Values from experiment

composition & method & heat capacity [J/(mol K)] \\
\hline
Nb2O5 (300 K) & experiment & 132.6 \\
MgAl2O4 (Fd-3m, spinel, 298 K) & experiment & 115.4 \\
Mg (hcp) & experiment & 25.2 \\
Mg (273 K) & experiment & 23.5 \\
FeTi (298 K) & experiment & 46.75 \\
SiO2 (amorphous, 300 K) & experiment & 44.7 \\
NiWO4 (298 K) & experiment & 121.6 \\
Si3N4 (P31c, α, 298 K) & experiment & 99.5 \\
CrO3 (298 K) & experiment & 69.3 \\
SiO2 (α-quartz, 293 K) & experiment & 44.7 \\
RhO (298.15 K) & experiment & 48.1 \\
V & experiment & 24.53 \\
Pb (on heating, 323 K) & experiment & 27 \\
K2SiO3 (298.15 K) & experiment & 118.41 \\
Nd & experiment & 29 \\
CuFeS2 (I-42d, chalcopyrite, 321 K) & experiment & 99.2 \\